By experiment, one obtains for Sr0.5Ca0.5CuO2 (film, tetragonal, 25 nm epitaxial film on SrTiO3(001)) a unit cell of c = 3.32 Å. Measurements on NiAl2O4 (Fd-3m, H1_1 (spinel type)) yield a unit cell of a = 8.061 Å. By experiment, one obtains for RbCrCl3 (β, monoclinic, 295 K) a unit cell of a = 12.224 Å, b = 7.04 Å, c = 6.25 Å. Measurements on RhAs2 (CoSb2 type) yield a unit cell of a = 6.059 Å. Measurements on Zr (P63/mmc, hcp) yield a unit cell of a = 3.22 Å, c = 5.2 Å. Measurements on Y0.8Bi1.2O3 (Fm-3m, powder, fluorite, as-milled, mechanochemically synthesised) yield a unit cell of a = 5.469 Å. By experiment, one obtains for Na2Sn(OH)6 (J1_2 type) a unit cell of a = 5.96 Å, c = 14.2 Å. By experiment, one obtains for Mo2N (fcc, 298 K) a unit cell of a = 4.16 Å.